Task: give the experimental result for Mn3Ga (I4/mmm, film, D0_22, on Pt (001), grown at 350 C, 300 K).
Answer: saturation magnetisation 0.139 T

Task: give the experimental result for ZnO (film, 48 nm thick, sputtered, maximum reported).
Answer: saturation magnetisation 0.0044 T

Q: What saturation magnetisation has been measured for MnFe2O4 (Fd-3m, spinel)?
A: 0.49 T.

Task: give the experimental result for Ni.
Answer: saturation magnetisation 0.58 T